Measurements on LiHg (approximate) yield a melting point of 590 °C. By experiment, one obtains for VN a melting point of 2117 °C. Measurements on As (rhombohedral, under pressure, sublimes at 613 C at 1 atm) yield a melting point of 817 °C. By experiment, one obtains for H3AsO4(H2O)0.5 a melting point of 36.1 °C. By experiment, one obtains for N2H6Br2 (solid) a melting point of 195 °C. Measurements on K2CuCl3 (incongruent) yield a melting point of 245 °C. By experiment, one obtains for Ta2C (β, incongruent (peritectic)) a melting point of 3330 °C. By experiment, one obtains for Si a melting point of 1420 °C. By experiment, one obtains for BaY2F8 (C2/m, monoclinic) a melting point of 960 °C. By experiment, one obtains for Ti (commercial purity, approximate) a melting point of 1670 °C. By experiment, one obtains for Na2S2O3(H2O)5 (incongruent, melts in its crystal water) a melting point of 48.5 °C. Measurements on PbSe (maximum melting point, slightly Se-rich (50.005 at.% Se)) yield a melting point of 1078 °C.